Experimental results

La0.8Ca0.2Cr0.84Co0.1Fe0.06O3 (direct, (αhν)^2 plot, UV-vis absorption) by measurement -> optical gap 2.29 eV
ZnS by measurement -> optical gap 3.7 eV
V2O5 (film, pulsed-laser deposited at 30 °C substrate temperature, UV-vis-NIR spectroscopy) by measurement -> optical gap 2.47 eV
CdS (film, 205 nm thick, chemical bath deposited) by measurement -> optical gap 2.54 eV
SnS (film, orthorhombic, direct, p-type, polycrystalline film, Tauc plot) by measurement -> optical gap 1.28 eV
SnS2 (P-3m1, film, CdI2 type, direct-gap extrapolation, sulphurised at 400 C, absorbance Tauc plot) by measurement -> optical gap 2.3 eV
SnO2 (P42/mnm, film, rutile, undoped, direct Tauc plot, sol-gel nanocrystalline film, UV-visible Tauc plot) by measurement -> optical gap 3.92 eV
CuGaSe2 (film, Cu:Ga:Se = 25.2:24.6:50.2, co-evaporated) by measurement -> optical gap 1.66 eV